Measured properties

- BP (film, sputtered about 300 nm film on substrate, PH3 flow 6 sccm, contains cubic BP microcrystals): nanoindentation hardness (measured) 25.625 GPa
- Ti0.65Cr0.35N (film, vacuum-arc coating, 1.0 kV pulsed bias): nanoindentation hardness (measured) 32.2 GPa
- Ti (polycrystal, surface hardness): nanoindentation hardness (measured) 2.1 GPa
- TiN (film, fcc, sputtered film): nanoindentation hardness (measured) 21 GPa
- Ti2AlN (film, magnetron-sputtered film, indentation depth up to 100 nm): nanoindentation hardness (measured) 26.18 GPa
- C (amorphous, film, diamond-like carbon, hydrogen-free DLC, filtered arc deposited): nanoindentation hardness (measured) 73 GPa
- CdTe (film, epilayer): nanoindentation hardness (measured) 1.1 GPa
- PbTe (polycrystal, n-type, halogen-doped, hot-pressed): nanoindentation hardness (measured) 0.7 GPa
- SiC (film): nanoindentation hardness (measured) 24.5 GPa
- AuSn (P63/mmc): nanoindentation hardness (measured) 1.1 GPa
- TiN (film, 300 nm pulsed-laser-deposited film on oxidized Si(111), substrate influence likely): nanoindentation hardness (measured) 12.5 GPa
- TiB1.62 (film, approximate, {0001} textured sputtered coating, understoichiometric): nanoindentation hardness (measured) 45 GPa
- Si (film, heavily doped n-type polysilicon, polished, 20 nm indentation depth): nanoindentation hardness (measured) 9 GPa
- Hf0.25Zr0.75NiSn0.99Sb0.01 (polycrystal, half-Heusler): nanoindentation hardness (measured) 9.1 GPa
- BN (F-43m, cubic): nanoindentation hardness (measured) 55 GPa
- Cr (film, arc ion plated, columnar with voids): nanoindentation hardness (measured) 6 GPa
- Cu2Sb (intermetallic grain in 70Bi-20Sb-10Cu solder): nanoindentation hardness (measured) 2.87 GPa
- Ti0.506Al0.494N (film, fcc, sputtered film, N content assumed stoichiometric): nanoindentation hardness (measured) 29 GPa
- Al2O3 (amorphous, film, ALD film on Si substrate): nanoindentation hardness (measured) 12 GPa
- SiO2 (P3221, (10-10) face, α-quartz, cube corner tip, 5000 uN load): nanoindentation hardness (measured) 15.3 GPa